Experiment gives MoN (Fm-3m, film, B1 (NaCl type), reactive rf sputtered, approximate) a superconducting temperature of 3 K.

Experiments find that Tl2Mo6Se6 (approximate) has a superconducting temperature of 3 K.

Experiment gives Ru a superconducting temperature of 0.47 K.

Experiment gives K3C60 (fcc) a superconducting temperature of 20 K.